Experimental results

Researchers measured U0.85Pu0.15 (α-U, 15 wt% Pu, 298 K) and found that its unit cell is a = 2.86 Å, b = 5.86 Å, c = 4.96 Å.
When PrSi2 (I41/amd, β, α-ThSi2 type) is measured, the unit cell is a = 4.14 Å, c = 13.65 Å.